Experimental results

As measured, AlFeF5(H2O)2 (second of two fitted Fe2+ sites, for Fe, 297 K) is found to have a quadrupole splitting of 1.9 mm/s.
As measured, Fe2O3 (hematite, red pigment in mural fragment, for Fe, 298 K) is found to have a quadrupole splitting of 0.2 mm/s.
Mg0.8Fe0.2O (magnesiowüstite, octahedral Fe2+, for Fe, 298 K) was studied experimentally, and its quadrupole splitting equals 0.53 mm/s.
As measured, KRuO4 (for Ru, 4.2 K) is found to have a quadrupole splitting of 0.37 mm/s.
As measured, AlFeF5(H2O)7 (powder, Fe2+ in Fe(OH2)6 octahedra, for Fe, 297 K) is found to have a quadrupole splitting of 3.3 mm/s.
As measured, K2SnS3 (for Sn, 77 K) is found to have a quadrupole splitting of 1.1 mm/s.
As measured, Mg0.8Zn0.2Fe2O4 (Fd-3m, spinel, octahedral B site, magnetic sextet, for Fe, 78 K) is found to have a quadrupole splitting of 0.02 mm/s.
ErFe4B (for Er, 4.2 K) was studied experimentally, and its quadrupole splitting equals 11 mm/s.
As measured, Li13Sn5 (both 2d sites, for Sn, 298 K) is found to have a quadrupole splitting of 0.58 mm/s.
As measured, Fe1.33Nb2.67Se10 (site B doublet, octahedral chain, for Fe, 300 K) is found to have a quadrupole splitting of 0.3 mm/s.
As measured, Fe(PO2Cl2)3 (for Fe, 300 K) is found to have a quadrupole splitting of 0.17 mm/s.
As measured, Al90Fe7Nb3 (amorphous, as-quenched ribbon, first of two doublet distributions, 49% area, for Fe) is found to have a quadrupole splitting of 0.42 mm/s.
As measured, Gd2Fe14B (16k2 site, for Fe, 85 K) is found to have a quadrupole splitting of 0.3 mm/s.
As measured, CuFe2O4 (for Fe) is found to have a quadrupole splitting of 0.66 mm/s.
As measured, SnWO4 (alpha, for Sn, 77 K) is found to have a quadrupole splitting of 1.1 mm/s.
As measured, Fe2F5(H2O)7 (Fe3+ in FeF5(OH2) octahedra, for Fe, 297 K) is found to have a quadrupole splitting of 0.59 mm/s.
As measured, NaMg1.6Fe1.4Al6(BO3)3Si6O18(OH)4 (R3m, tourmaline (dravite-schorl), intervalence charge transfer doublet, 31.5% area, for Fe, 298 K) is found to have a quadrupole splitting of 1.7 mm/s.
FeN0.102 (austenite (fcc), Fe with 1 N in first shell, none in second; ordered-structure fit, for Fe) was studied experimentally, and its quadrupole splitting equals 0.67 mm/s.
As measured, SrFe4Cr8O19 (4f2 site, paramagnetic, for Fe, 295 K) is found to have a quadrupole splitting of 0.38 mm/s.
Fe3(PO4)2(H2O)8 (vivianite, Fe(II) site with larger splitting, for Fe, 80 K) was studied experimentally, and its quadrupole splitting equals 3.2 mm/s.
As measured, Sn3F8 (Sn(II) site, for Sn) is found to have a quadrupole splitting of 1.3 mm/s.
As measured, FeNbO4 (monoclinic, Fe3+, for Fe, 298 K) is found to have a quadrupole splitting of 0.43 mm/s.